RbHg is a metal, with no forbidden gap.

Consider RbBr, which has a forbidden gap of 7.4 eV.